{"formula": "Zr (β, chemical diffusion, for N, 1193 to 1913 K)", "source": "experimental", "activation energy of diffusion [kcal/mol]": 30.7}
{"formula": "Ti (chemical diffusion, for C, 1613 to 1873 K)", "source": "experimental", "activation energy of diffusion [kcal/mol]": 22.6}
{"formula": "KAl2(AlSi3O10)(OH)2 (muscovite, hydrothermal, infinite cylinder model, re-evaluation of same data, for Ar, 873 to 973 K)", "source": "experimental", "activation energy of diffusion [kcal/mol]": 43}
{"formula": "Fe (γ, 1.0 at% C, for C, 1023 to 1573 K)", "source": "experimental", "activation energy of diffusion [kcal/mol]": 36}
{"formula": "Hf (α, contains 2.1% Zr, for Hf, along c, 1493 to 1883 K)", "source": "experimental", "activation energy of diffusion [kcal/mol]": 88.4}
{"formula": "Fe0.975Sb0.025 (polycrystal, for Fe, 1169 to 1370 K)", "source": "experimental", "activation energy of diffusion [kcal/mol]": 51.8}
{"formula": "U (polycrystal, γ, for Zr, 1073 to 1273 K)", "source": "experimental", "activation energy of diffusion [kcal/mol]": 16.5}
{"formula": "Ag (for Ag)", "source": "experimental", "activation energy of diffusion [kcal/mol]": 45.5}
{"formula": "Tl (polycrystal, α, for Ag, along c, 353 to 523 K)", "source": "experimental", "activation energy of diffusion [kcal/mol]": 11.2}
{"formula": "CuZn (β-brass, effective value, partly ordered, long-range order 0.55-0.78, for Cu, 654 to 715 K)", "source": "experimental", "activation energy of diffusion [kcal/mol]": 37.09}
{"formula": "Ni (below 1 at% Mn, for Mn)", "source": "experimental", "activation energy of diffusion [kcal/mol]": 67.1}
{"formula": "Th (for N, 1118 to 1763 K)", "source": "experimental", "activation energy of diffusion [kcal/mol]": 22.5}
{"formula": "Au (initial alloy 9 at% Ag, for Ag, 1123 to 1273 K)", "source": "experimental", "activation energy of diffusion [kcal/mol]": 38}
{"formula": "Pb (for Cd, 423 to 593 K)", "source": "experimental", "activation energy of diffusion [kcal/mol]": 21.23}
{"formula": "Nb (for N)", "source": "experimental", "activation energy of diffusion [kcal/mol]": 34.9}
{"formula": "Cr0.382Ni0.618 (fcc, for Cr, 1164 to 1625 K)", "source": "experimental", "activation energy of diffusion [kcal/mol]": 58.6}